Experimental results

## Fe2O3 (R-3c, powder, hematite (α), in Fe2(SO4)3 decomposition product, 600 °C for 30 min, for Fe, 298 K)
Experimental results
hyperfine field: 51 T

## Fe0.5Cu0.5 (powder, fcc, average over field distribution, ball-milled nanocrystalline solid solution, for Fe, 78 K)
Experimental results
hyperfine field: 29 T

## Dy2Fe23B3 (48e3 site, sample listed as amorphous, for Fe, 298 K)
Experimental results
hyperfine field: 22 T

## Tb3Fe26Cr3 (polycrystal, site group 1 (Fe3, Fe6, Fe7), for Fe, 4.2 K)
Experimental results
hyperfine field: 32 T

## PrCo12B6 (high-field line, Co in domains, for Co, 4.2 K)
Experimental results
hyperfine field: 7.1 T

## CoGa1.8Fe0.2O4 (Fd-3m, spinel, tetrahedral A site, mean value, zero applied field, low temperature, for Fe)
Experimental results
hyperfine field: 46 T

## La2Co14B (8j1 site, for Co, in the basal plane, 4.2 K)
Experimental results
hyperfine field: 8.9 T

## Cu0.5Co0.5Fe2O4 (Fd-3m, powder, spinel, A site, for Fe, 298 K)
Experimental results
hyperfine field: 49 T

## Fe23B6 (smaller of two reported fields, approximate, for Fe)
Experimental results
hyperfine field: 24 T

## Fe3Si (Fm-3m, film, D03, 4b-type site with 7-8 Fe nearest neighbours, 25 nm epitaxial (111) film on Ge, partly disordered, for Fe)
Experimental results
hyperfine field: 31 T

## FeO(OH) (feroxyhite, second of two sextets, for Fe, 4.2 K)
Experimental results
hyperfine field: 53 T

## Fe3Al (DO3, A site, for Fe, 300 K)
Experimental results
hyperfine field: 23 T

## EuO (ferromagnetic state, for Eu)
Experimental results
hyperfine field: 31 T

## SmFeAsO (for Fe)
Experimental results
hyperfine field: 5 T

## Np3S5 (site II, for Np, 4.2 K)
Experimental results
hyperfine field: 260 T

## Fe2O3 (R-3c, hematite, bulk, antiferromagnetic state, for Fe, 4.2 K)
Experimental results
hyperfine field: 54 T

## TbMn6Sn5.46In0.54 (Sn-2e site, moments along c, for Sn, 12 K)
Experimental results
hyperfine field: 12 T

## Mg0.9Zn0.1Fe2O4 (spinel, B-site, approximate, for Fe, 77 K)
Experimental results
hyperfine field: 53 T

## Fe3O4 (magnetite, octahedral Fe2.5+ site, slag in geopolymer, for Fe)
Experimental results
hyperfine field: 45 T

## Gd2Co7B3 (Co 2c site, for Co, 4.2 K)
Experimental results
hyperfine field: 13 T

## MgFe2O4 (spinel, octahedral site, formed in olivine heated 70 h at 1200 °C, for Fe, 298 K)
Experimental results
hyperfine field: 49 T

## Fe2O3 (R-3c, powder, hematite, natural sample, for Fe, 298 K)
Experimental results
hyperfine field: 52 T

## Fe7Se8 (A1 site, for Fe, 298 K)
Experimental results
hyperfine field: 29 T

## AgFeS2 (I-42d, powder, chalcopyrite, for Fe, 78 K)
Experimental results
hyperfine field: 39 T

## Fe (dilute 55Mn impurity in Fe host, negative sign, compared with 323 K muon data, for Mn)
Experimental results
hyperfine field: 18 T

## GdCo12B6 (high-field line, Co in domains, for Co, 4.2 K)
Experimental results
hyperfine field: 7.5 T

## Fe3B (powder, tetragonal, site 2; component in ball-milled powder mixture, for Fe, 298 K)
Experimental results
hyperfine field: 26 T

## Y2Fe17 (P63/mmc, Th2Ni17 type, 12j site, averaged over subspectra, for Fe, 85 K)
Experimental results
hyperfine field: 29 T

## DyCo3FeB (2c site, for Fe, 85 K)
Experimental results
hyperfine field: 17 T

## Fe (dilute Pt impurity in iron host, field negative, for Pt)
Experimental results
hyperfine field: 128 T

## FePt (polycrystal, L1_0, phase in multiphase ribbon annealed at 600 C, for Fe, 298 K)
Experimental results
hyperfine field: 28 T

## Fe3O4 (magnetite, inverse spinel, octahedral B site, for Fe, 298 K)
Experimental results
hyperfine field: 46 T